Laboratory data

composition & method & thermal conductivity [W/(m K)] \\
\hline
PbSe (Fm-3m, rock-salt, undoped, total, 298 K) & experiment & 2.1 \\
W (polycrystal, 96.9% dense, microwave sintered, 3.2 um grains) & experiment & 156 \\
BeO (ceramic, 99.5% pure, 373 K) & experiment & 201 \\
Be (703 K) & experiment & 106 \\